- Fe0.710Ni0.290 (polycrystal, 30 wt% Ni): saturation magnetostriction (experimental) 0 10⁻⁶
- Y3Fe3.66Ga1.34O12 (along [100], 300 K): saturation magnetostriction (experimental) -0.15 10⁻⁶
- Ni0.482Fe0.518 (cooled at 1.2 C/h, more nearly ordered, along [111], 298 K): saturation magnetostriction (experimental) 27.5 10⁻⁶
- Fe2O3 (powder, γ (maghemite), recording particles, 0.3 x 0.06 um needles): saturation magnetostriction (experimental) -5 10⁻⁶
- CoFe2O4 (Fd-3m, polycrystal, inverse spinel, 298 K): saturation magnetostriction (experimental) -110 10⁻⁶
- Fe80B20 (amorphous, approximate value): saturation magnetostriction (experimental) 30 10⁻⁶
- Gd3Fe5O12 (Ia-3d, garnet, along [111], 298 K): saturation magnetostriction (experimental) -3.1 10⁻⁶
- Co89Fe9B2 (film, fcc, electroless-deposited): saturation magnetostriction (experimental) 5.4 10⁻⁶
- NiFe2O4 (Fd-3m, polycrystal, spinel, 298 K): saturation magnetostriction (experimental) -17 10⁻⁶
- Mn0.40Fe2.60O4 (along [100], 293 K): saturation magnetostriction (experimental) -6 10⁻⁶
- Ni0.386Fe0.614 (cooled at 1.2 C/h, more nearly ordered, along [100], 298 K): saturation magnetostriction (experimental) -10.7 10⁻⁶
- Ni78.8Co0.3Mn19.7 (polycrystal, slowly cooled, ordered, 290 K): saturation magnetostriction (experimental) 1.3 10⁻⁶
- NiFe2O4 (along [100], 298 K): saturation magnetostriction (experimental) -40 10⁻⁶
- CoFe2O4 (Fd-3m, spinel, bulk, approximate literature value, along [100]): saturation magnetostriction (experimental) -590 10⁻⁶
- Ni99.3Co0.5 (polycrystal, 290 K): saturation magnetostriction (experimental) -32.5 10⁻⁶
- NiFe2O4 (along [111], 298 K): saturation magnetostriction (experimental) -22 10⁻⁶
- Co0.8Fe2.2O4 (Fd-3m, spinel, along [100], 293 K): saturation magnetostriction (experimental) -590 10⁻⁶
- Fe0.9115Al0.0885 (polycrystal, untextured, slowly cooled from 750 C, 298 K): saturation magnetostriction (experimental) 5.6 10⁻⁶
- Fe3O4 (along [100], 298 K): saturation magnetostriction (experimental) -19.5 10⁻⁶
- Tb3Fe5O12 (along [100], 298 K): saturation magnetostriction (experimental) -3 10⁻⁶
- Fe (Im-3m, bcc, along [100], 298 K): saturation magnetostriction (experimental) 24 10⁻⁶
- Fe3O4 (magnetite, along [100]): saturation magnetostriction (experimental) -21.8 10⁻⁶
- Mn0.6Zn0.3Fe2.1O4 (polycrystal, non-oriented polycrystal, 298 K): saturation magnetostriction (experimental) 0.5 10⁻⁶
- Tb0.23Dy0.35Ho0.42Fe2 (Fd-3m, cubic Laves, along [111], 298 K): saturation magnetostriction (experimental) 1130 10⁻⁶